Values from experiment

formula & method & band gap [eV] \\
\hline
Gd2O3 & experiment & 5.5 \\
MoO3 (298 K) & experiment & 3.05 \\
ZrTe5 (3e+16 carriers per cm³, approximate, self-flux grown, resistivity peak at 80 K, magneto-optical transmission) & experiment & 0.01 \\
Hg0.39Cd0.61Te (approximate, 298 K) & experiment & 0.75 \\